Measured properties

composition, source, density [g/cm³]
XeAsF11 (298 K), lab-measured, 3.5
FeS2 (given as specific gravity), lab-measured, 5
"Zn2Fe(PO4)2(H2O)4 (phosphophyllite, specific gravity)", lab-measured, 3.1
"MgCO3 (magnesite, synthetic)", lab-measured, 3
HoH3 (hexagonal), lab-measured, 7.4
SrCu2O2 (I41/amd), lab-measured, 5.5
"ZnO (P63mc, wurtzite, X-ray density, 293 K)", lab-measured, 5.7
Cr2B3 (orthorhombic), lab-measured, 5.6
NbB (theoretical (X-ray) density), lab-measured, 7.5
"Na6Mg(B6O7(OH)6)4(H2O)10 (P21/c, rivadavite, measured specific gravity)", lab-measured, 1.9
"SbI3 (trigonal, 288 to 298 K)", lab-measured, 4.8
"CaMg(CO3)2 (R-3, dolomite, specific gravity relative to water)", lab-measured, 2.8
NiSi, lab-measured, 5.9
"Al (film, annealed at 300 C in vacuum)", lab-measured, 2.7
"P (black, orthorhombic)", lab-measured, 2.7
Ca5(PO4)3Cl (chlorapatite), lab-measured, 3.2
"SnO2 (P42/mnm, rutile, X-ray density from cell dimensions)", lab-measured, 7
"SiO2 (cristobalite, specific gravity of mineral)", lab-measured, 2.3
"ZrN (cubic, theoretical (X-ray) density)", lab-measured, 7.3
"BaSO4 (barite, from specific gravity)", lab-measured, 4.4
Cd3Mn2Ge3O12 (garnet), lab-measured, 6.2
"ZrB (Fm-3m, NaCl type)", lab-measured, 6.7
"Se (amorphous, red amorphous, listed as specific gravity, 298 K)", lab-measured, 4.3
"Ag2S (α, monoclinic)", lab-measured, 7.3